Experimental results

compound, source, optical gap [eV]
"SnO2 (tetragonal, along c, 298 K)", measured, 4.0
"NiO (film, indirect Tauc plot, sputtered 63 nm film, spectrophotometry)", measured, 3.2
"GaN (P63mc, film, wurtzite, n-type unintentionally doped, on sapphire, UV-VIS transmission, 298 K)", measured, 3.4
"Ga2O3 (R-3c, α, corundum, optical absorption)", measured, 5.2
"SbSI (approximate, intrinsic absorption edge)", measured, 2.0
"Si (amorphous, film, hydrogenated a-Si:H, PECVD at 100 mTorr, Tauc plot)", measured, 1.7
"Mg0.38Zn0.62O (P63mc, film, wurtzite, direct, film on quartz, transmission, 298 K)", measured, 4.1
"CuIn3Se5 (film, ordered vacancy compound, film also contains CuInSe2, optical transmission)", measured, 1.2
TiO2 (tetragonal), measured, 3.0
"As40Se45Sb15 (amorphous, film, as-prepared, indirect Tauc, Tauc plot, 298 K)", measured, 1.5
"CuCrO2 (film, delafossite, direct)", measured, 3.1
"TiO2 (monolayer, nanosheet, approximate value)", measured, 3.8
"Zr1.05Se2 (P-3m1, C6 (CdI2 type), 298 K)", measured, 0.9
"Ga2O3 (film, κ (orthorhombic), approximate, optical transmission)", measured, 4.9
La2Ti2O7, measured, 4.0
"RhP2 (direct, approximate, 300 K)", measured, 1.0